Measured properties

As measured, Rb3HfF7 is found to have a melting point of 856 °C.

As measured, Gd (β) is found to have a melting point of 1313 °C.

As measured, PbCl2 (cotunnite) is found to have a melting point of 500 °C.

Y2SiO5 (C2/c, Ce-doped, congruent) was studied experimentally, and its melting point equals 1980 °C.

AuSb2 (pyrite) was studied experimentally, and its melting point equals 460 °C.

As measured, Cs2UCl6 is found to have a melting point of 669.8 °C.

As measured, Lu2O3 is found to have a melting point of 2467 °C.

As measured, AuSb1.106Te0.924 (τ2, incongruent) is found to have a melting point of 430 °C.

ZrCl4 (sublimes at 1 atm, melts under pressure) was studied experimentally, and its melting point equals 437 °C.

K2CaSiO4 was studied experimentally, and its melting point equals 1630 °C.

Pt0.756Pd0.244 (liquidus temperature) was studied experimentally, and its melting point equals 1750 °C.

As measured, Ca12Al14O33 (congruent, in air of ordinary humidity) is found to have a melting point of 1392 °C.

WCl6 was studied experimentally, and its melting point equals 275 °C.

Ni2B was studied experimentally, and its melting point equals 1125 °C.

RbBrO3 (cubic) was studied experimentally, and its melting point equals 430 °C.

Zr (commercially pure grade 702, may contain Hf) was studied experimentally, and its melting point equals 1852 °C.

As measured, N2O4 (solid) is found to have a melting point of -13 °C.

As measured, Na2Pb3S4 (cubic, incongruent) is found to have a melting point of 575 °C.

Pb4FeSb6S14 (jamesonite, congruent) was studied experimentally, and its melting point equals 592 °C.

Mg3Bi2(NO3)12(H2O)24 was studied experimentally, and its melting point equals 71 °C.

Mg(BO2)2 was studied experimentally, and its melting point equals 988 °C.

As measured, K3SmF6 (congruent) is found to have a melting point of 882 °C.

UPb3 (Pm-3m, AuCu3 type) was studied experimentally, and its melting point equals 1220 °C.

CsI was studied experimentally, and its melting point equals 630 °C.

USi (orthorhombic) was studied experimentally, and its melting point equals 1575 °C.

TmGaSb2 (incongruent) was studied experimentally, and its melting point equals 907 °C.

As measured, Cr2O3 (hexagonal) is found to have a melting point of 2266 °C.

RbMnCl3 was studied experimentally, and its melting point equals 552 °C.

Ga6Y (incongruent) was studied experimentally, and its melting point equals 300 °C.

GaI3 (orthorhombic) was studied experimentally, and its melting point equals 212 °C.

As measured, Y3Al5O12 (Ia-3d, garnet, Nd-doped laser crystal) is found to have a melting point of 1970 °C.

GaSb4Te6S (incongruent) was studied experimentally, and its melting point equals 563 °C.